By experiment, one obtains for MgCr2O4 (picrochromite, 298.15 K) a formation enthalpy of -1783.6 kJ/mol.
Measurements on Ca3Al2O6 (298 K) yield a formation enthalpy of -3600 kJ/mol.